Laboratory data

Q: What cohesive energy has been measured for Os (heat of sublimation)?
A: 8.19 eV per atom.

Q: What cohesive energy has been measured for Ge?
A: 3.856 eV per atom.

Task: give the experimental result for Zr (sublimation energy).
Answer: cohesive energy 6.31 eV per atom

Task: give the experimental result for In (0 K).
Answer: cohesive energy 2.6 eV per atom

Task: give the experimental result for NaCl.
Answer: cohesive energy 3.23 eV per atom

Task: give the experimental result for MoO2 (heat of atomization of crystalline solid).
Answer: cohesive energy 6 eV per atom

Task: give the experimental result for Xe (Fm-3m, fcc).
Answer: cohesive energy 0.16 eV per atom

Task: give the experimental result for Cu (sublimation energy).
Answer: cohesive energy 3.5 eV per atom

Q: What cohesive energy has been measured for Bi (heat of sublimation at 298 K, 298 K)?
A: 2.17 eV per atom.

Task: give the experimental result for Th (Fm-3m, fcc).
Answer: cohesive energy 5.9 eV per atom

Task: give the experimental result for Si (Fd-3m, diamond, 0 K).
Answer: cohesive energy 4.66 eV per atom

Task: give the experimental result for LiF (Fm-3m, NaCl type).
Answer: cohesive energy 4.42 eV per atom